- Hf (standard enthalpy of atomization): cohesive energy (measured) 619 kJ/mol
- K (sublimation enthalpy): cohesive energy (measured) 89.9 kJ/mol
- Li (enthalpy of atomization to monatomic gas at 298 K, 298 K): cohesive energy (measured) 159.3 kJ/mol
- Zr (standard sublimation enthalpy to atoms): cohesive energy (measured) 609 kJ/mol
- Mo (standard atomisation enthalpy at 298 K, 298 K): cohesive energy (measured) 658 kJ/mol
- Pd (sublimation enthalpy to atoms at 298 K, 298 K): cohesive energy (measured) 376.6 kJ/mol
- K (0 K): cohesive energy (measured) 89.9 kJ/mol
- Se (enthalpy of atomisation at 298 K, 298 K): cohesive energy (measured) 227.2 kJ/mol
- Pd (heat of sublimation, 298 K): cohesive energy (measured) 377 kJ/mol
- La (enthalpy of atomization): cohesive energy (measured) 423 kJ/mol
- Lu (0 K): cohesive energy (measured) 427.8 kJ/mol
- K (enthalpy of formation of monatomic gas at 298 K, 298 K): cohesive energy (measured) 88.9 kJ/mol